Reported measurements

Q: What monoclinic angle β has been measured for NaCaB5O8(OH)2(H2O)3 (tuzlaite)?
A: 92.97 °.

Q: What monoclinic angle β has been measured for Nd2SiS5 (monoclinic)?
A: 101.66 °.

Q: What monoclinic angle β has been measured for W18O49 (long-term heating in vacuo)?
A: 115.2 °.

Q: What monoclinic angle β has been measured for ZnAl2(PO4)2(OH)2(H2O)3 (kleemanite)?
A: 110 °.

Task: give the experimental result for Na2ZrSiO5.
Answer: monoclinic angle β 120 °

Task: give the experimental result for ZnFe(OH)(SO4)2(H2O)7 (zincobotryogen).
Answer: monoclinic angle β 100.1 °

Q: What monoclinic angle β has been measured for Rb2Ge4Se10 (monoclinic)?
A: 92.517 °.

Q: What monoclinic angle β has been measured for Bi2O3 (α)?
A: 113 °.

Task: give the experimental result for Cu4Bi7S12 (cuprobismutite).
Answer: monoclinic angle β 101.26 °

Q: What monoclinic angle β has been measured for K0.53Mn2.37Fe1.24(PO4)3 (alluaudite type)?
A: 114.87 °.

Q: What monoclinic angle β has been measured for MgCa4Al4(PO4)6(OH)4(H2O)12 (montgomeryite, monoclinic)?
A: 91.55 °.

Q: What monoclinic angle β has been measured for RbAlSi3O8 (feldspar)?
A: 116.29 °.

Task: give the experimental result for Mg2.25Fe0.75Si2O5(OH)4 (antigorite).
Answer: monoclinic angle β 91.633 °

Q: What monoclinic angle β has been measured for Cu(NH4)4(P3O9)2(H2O)4?
A: 96.66 °.

Task: give the experimental result for Ba2Ge2S6 (monoclinic).
Answer: monoclinic angle β 115.71 °

Q: What monoclinic angle β has been measured for La2(WO4)3?
A: 110.1 °.

Task: give the experimental result for Fe3(PO4)2(H2O)8 (vivianite, 298 K).
Answer: monoclinic angle β 104.5 °

Q: What monoclinic angle β has been measured for Pd2As (palladoarsenide)?
A: 94 °.

Task: give the experimental result for Al2Si4O10(OH)2 (pyrophyllite).
Answer: monoclinic angle β 99.9 °

Task: give the experimental result for (S3N2NH2)2SnCl6.
Answer: monoclinic angle β 93.77 °

Task: give the experimental result for Na3Zn2SbO6.
Answer: monoclinic angle β 108.47 °

Q: What monoclinic angle β has been measured for CaTiSiO5 (powder, sphene (titanite), natural crystal)?
A: 120 °.

Q: What monoclinic angle β has been measured for NiSe1.225 (powder, monoclinic, distorted NiAs type, 293 K)?
A: 90.2 °.

Task: give the experimental result for Er(OH)MoO4 (hydrothermally grown, monoclinic).
Answer: monoclinic angle β 113 °